Experimental results

Q: What highest zone-centre phonon has been measured for GaN (P63mc, wurtzite, E1(LO), 300 K)?
A: 741 cm⁻¹.

Q: What highest zone-centre phonon has been measured for SnO2 (P42/mnm, rutile, B2g)?
A: 782 cm⁻¹.

Q: What highest zone-centre phonon has been measured for Ga2O3 (C2/m, β, Ag(10), highest Raman-active mode, 298 K)?
A: 767 cm⁻¹.

Q: What highest zone-centre phonon has been measured for MgWO4 (P2/c, wolframite, highest Raman-active mode (Ag); infrared modes not listed)?
A: 917 cm⁻¹.

Q: What highest zone-centre phonon has been measured for Na0.12K0.88TaO3 (Pm-3m, cubic perovskite, 80 K)?
A: 819 cm⁻¹.

Task: give the experimental result for CaCO3 (R-3c, calcite, Eu LO mode; silent modes not listed).
Answer: highest zone-centre phonon 1550 cm⁻¹

Task: give the experimental result for SiC (P63mc, α, wurtzite, E1 LO).
Answer: highest zone-centre phonon 970 cm⁻¹

Task: give the experimental result for BaF2 (Fm-3m, fluorite, LO mode).
Answer: highest zone-centre phonon 326 cm⁻¹

Task: give the experimental result for TiO2 (P42/mnm, rutile, B2g, highest of the Raman-active modes).
Answer: highest zone-centre phonon 826 cm⁻¹

Q: What highest zone-centre phonon has been measured for SrTiO3 (cubic, LO mode, 296 K)?
A: 817 cm⁻¹.

Task: give the experimental result for Ta4AlC3 (α, highest Raman-active mode, E1g).
Answer: highest zone-centre phonon 685 cm⁻¹

Q: What highest zone-centre phonon has been measured for AlN (P63mc, wurtzite, E1(LO), low temperature)?
A: 917 cm⁻¹.

Q: What highest zone-centre phonon has been measured for Fe3O4 (magnetite, A1g Raman mode)?
A: 668 cm⁻¹.